formula, source, magnetic order
"La0.67Ba0.33Mn0.95Ti0.05O3 (film, epitaxial on SrTiO3(001))", measured, ferromagnetic